Reported measurements

By experiment, one obtains for CsHF2 a melting point of 170 °C.
By experiment, one obtains for Rb0.69Pb3.68Bi11.31Se21 (monoclinic, congruent) a melting point of 680 °C.
Measurements on Pt0.848Ir0.152 (liquidus) yield a melting point of 1820 °C.
By experiment, one obtains for Pt0.908Ru0.092 (liquidus) a melting point of 1795 °C.
By experiment, one obtains for Cu2Te a melting point of 1125 °C.
Measurements on Rb2CoCl4 yield a melting point of 538 °C.
By experiment, one obtains for Eu2O3 a melting point of 2240 °C.
By experiment, one obtains for LiCN (orthorhombic) a melting point of 160 °C.
By experiment, one obtains for Pt2Y a melting point of 1595 °C.
By experiment, one obtains for CaBi2B2O7 (incongruent) a melting point of 783 °C.
By experiment, one obtains for GaTe a melting point of 825 °C.
Measurements on Cr2O3 (hexagonal) yield a melting point of 2300 °C.
By experiment, one obtains for Ni3BaF8 (incongruent) a melting point of 1000 °C.
Measurements on K2HfCl6 yield a melting point of 808 °C.
Measurements on SrSO4 (orthorhombic) yield a melting point of 1606 °C.
By experiment, one obtains for Pb2SiO4 (approximate) a melting point of 746 °C.
By experiment, one obtains for CrCl3 (vapour pressure above 1 atm) a melting point of 1152 °C.
Measurements on ICN (under pressure, sublimes at 1 atm) yield a melting point of 146.5 °C.
Measurements on Cu (approximate) yield a melting point of 1085 °C.
Measurements on KH2PO4 yield a melting point of 260 °C.
By experiment, one obtains for PbO a melting point of 884 °C.
By experiment, one obtains for TiC0.79 (approximate, 16.5 wt% C) a melting point of 3080 °C.
By experiment, one obtains for Ga2Sn2S5 (orthorhombic) a melting point of 684 °C.
By experiment, one obtains for Sn2Bi2Se5 (congruent) a melting point of 700 °C.